Values from experiment

| formula | formation enthalpy [kJ/mol], lab-measured |
|---|---|
| NbO2 (298 K) | -799.3 |
| B4C | -72 |
| PbS (Fm-3m, rock-salt) | -98 |
| SnO2 (298 K) | -587 |
| MnI2 | -266.1 |
| ZrO2 (298 K) | -1080 |
| BaCrO4 (orthorhombic) | -1426 |
| HfC0.59 (298 K) | -172.2 |
| KClO4 (298 K) | -435.5 |
| CuO (298 K) | -150 |
| Al3Fe | -112 |
| PtBr3 (298 K) | -120.9 |